Experimental results

Experiment gives Mg2Al4Si5O18 a density of 2.5 g/cm³.
Experiments find that AlP (298 K) has a density of 2.4 g/cm³.
Experiments find that Co(IO3)2 (291 K) has a density of 5 g/cm³.
Experiments find that Pt (from specific gravity) has a density of 21 g/cm³.
Experiment gives C (carbolite) a density of 1.4 g/cm³.
Experiment gives ZrO2 (P21/c, powder, baddeleyite) a density of 5.7 g/cm³.
Experiments find that Dy (298 K) has a density of 8.3 g/cm³.
Experiment gives BaSO4 (powder, precipitated filler, >97% pure) a density of 4.3 g/cm³.